[measured] Fe3O4 (magnetite, 298 K): elastic constant C12 = 106 GPa
[measured] In (tetragonal, adiabatic, 300 K): elastic constant C12 = 39 GPa